Measurements on Ti (commercially pure) yield a Young's modulus of 103 GPa.
By experiment, one obtains for Ir (hard drawn) a Young's modulus of 517 GPa.